Values from experiment

| composition | unit cell, experimental |
|---|---|
| Ca2Al(OH)7 (double-layer, similar to C6) | a = 5.74 Å |
| Dy2Co3Ga9 (Y2Co3Ga9 type) | b = 7.358 Å, c = 9.392 Å |